BeO (hexagonal) was studied experimentally, and its piezoelectric coefficient e33 equals 0.092 C/m². As measured, ZnO is found to have a piezoelectric coefficient e33 of 1.321 C/m². As measured, PbTiO3 is found to have a piezoelectric coefficient e33 of 4.4 C/m². As measured, AlN (P63mc, film, wurtzite, epitaxial on sapphire) is found to have a piezoelectric coefficient e33 of 1.55 C/m². As measured, Pb(Mg0.2333Nb0.4667Ti0.30)O3 ([001]-poled, multidomain, macroscopic 4mm, 298 K) is found to have a piezoelectric coefficient e33 of 27.1 C/m². ZnO (hexagonal 6 mm, 298 K) was studied experimentally, and its piezoelectric coefficient e33 equals 0.96 C/m². As measured, Pb(Zr0.52Ti0.48)O3 (ceramic, poled, 298 K) is found to have a piezoelectric coefficient e33 of 11 C/m². As measured, BaTiO3 (ceramic, poled ceramic, not single crystal) is found to have a piezoelectric coefficient e33 of 17.5 C/m². BaTiO3 (ceramic, poled, sample I, 298 K) was studied experimentally, and its piezoelectric coefficient e33 equals 18.6 C/m². As measured, ZnO (hexagonal, class 6mm) is found to have a piezoelectric coefficient e33 of 1.14 C/m². Pb(Mg0.3333Nb0.6667)0.67Ti0.33O3 (small signal, poled) was studied experimentally, and its piezoelectric coefficient e33 equals 20.4 C/m². As measured, ZnO (along c) is found to have a piezoelectric coefficient e33 of 1.2 C/m². Li2B4O7 (298 K) was studied experimentally, and its piezoelectric coefficient e33 equals 0.93 C/m². CdS (298 K) was studied experimentally, and its piezoelectric coefficient e33 equals 0.44 C/m². As measured, ZnO (hexagonal 6mm) is found to have a piezoelectric coefficient e33 of 1.14 C/m². As measured, AlN (film, sputtered polycrystalline, c-axis textured) is found to have a piezoelectric coefficient e33 of 1.55 C/m².